Measured properties

| composition | melting point [°C], experimental |
|---|---|
| FeCl2 (lawrencite) | 670 |
| Na4V2O7 (approximate) | 650 |
| ZrC (cubic, listed as melting or decomposition) | 3440 |
| CuGaCl4 (incongruent) | 250 |
| Mn2B | 1580 |
| W0.75Re0.25 | 3120 |
| Ir | 2453 |
| Ti3Rh5 (orthorhombic, congruent, approximate) | 1800 |
| TiN (fcc) | 2950 |
| VF5 | 19 |
| NaBi | 446 |
| Pb2In6Se11 (monoclinic, incongruent) | 685 |